Experiments find that Mg2SiO4 (β (wadsleyite), average, Mg2 site, for Mg-O) has a bond length of 2.084 Å.

Experiments find that Cs2Ti3Nb12Cl27O8 (mean, inner O ligand, for Nb-O) has a bond length of 2.001 Å.

Experiment gives Cs2CuCl2Br2 (powder, one of several inequivalent bonds, on Cu-X-X-Cu path along b, for Cu-Br, 280 K) a bond length of 2.312 Å.

Experiments find that Fe2O3 (γ (maghemite, defect spinel), tetrahedral site, for Fe-O) has a bond length of 1.86 Å.